When ZnS is measured, the static permittivity is 8.32. When ZnSe (microwave, 35 GHz) is measured, the static permittivity is 8.98. Researchers measured GdTiNbO6 (Pbcn, ceramic, orthorhombic, at microwave frequencies) and found that its static permittivity is 20. When Ca0.4Nd0.4TiO3 (ceramic, at 3.2 GHz) is measured, the static permittivity is 99.